Reported measurements

[experimental] H2O (ice): Young's modulus = 9 GPa
[experimental] SiO2 (amorphous, vitreous silica, 273 K): Young's modulus = 72.482 GPa
[experimental] SiC (film, polycrystalline): Young's modulus = 308 GPa
[experimental] Sn (cast): Young's modulus = 49.9 GPa
[experimental] Ba3B6O12: Young's modulus = 30 GPa
[experimental] Ni (bulk): Young's modulus = 205 GPa
[experimental] SiO2 (amorphous): Young's modulus = 71.6 GPa
[experimental] Pd (Fm-3m, fcc, annealed, 298 K): Young's modulus = 125 GPa
[experimental] GaN: Young's modulus = 295 GPa
[experimental] Ta (bcc, 293 K): Young's modulus = 186 GPa
[experimental] BeO (ceramic, typical technical ceramic): Young's modulus = 399 GPa
[experimental] Ni (whisker, along whisker axis): Young's modulus = 200 GPa
[experimental] K (bcc, 83 K): Young's modulus = 3.5 GPa
[experimental] Au: Young's modulus = 81.2 GPa
[experimental] H2O (ice, along c, 270 K): Young's modulus = 11.628 GPa
[experimental] Ca5(PO4)3(OH) (ceramic, hydroxyapatite, sintered, 98% dense): Young's modulus = 121 GPa
[experimental] Cu (polycrystal, annealed, commercial purity): Young's modulus = 117.21 GPa
[experimental] C (amorphous, film, plasma CVD diamond-like carbon film): Young's modulus = 820 GPa
[experimental] AlN (ceramic, hot pressed, typical value): Young's modulus = 318 GPa
[experimental] C (amorphous, film, diamond-like carbon): Young's modulus = 759 GPa
[experimental] Ge (Fd-3m, diamond, along [111], 298 K): Young's modulus = 154 GPa
[experimental] Gd (P63/mmc, hcp, 298 K): Young's modulus = 54.8 GPa
[experimental] Mo (polycrystal, fibre): Young's modulus = 364 GPa
[experimental] Zr (hcp): Young's modulus = 95.5 GPa
[experimental] Sn (polycrystal, Voigt-Reuss average from single-crystal constants, 300 K): Young's modulus = 47.5 GPa
[experimental] Cr (whisker, along whisker axis): Young's modulus = 242 GPa
[experimental] SiC (α, hexagonal): Young's modulus = 386 GPa
[experimental] Y: Young's modulus = 66.1 GPa
[experimental] TaC0.90 (Fm-3m, polycrystal, B1, 298 K): Young's modulus = 477 GPa
[experimental] ZrC (cubic): Young's modulus = 410 GPa
[experimental] Hf3AlN (ceramic): Young's modulus = 246 GPa
[experimental] Au (fcc, 293 K): Young's modulus = 77 GPa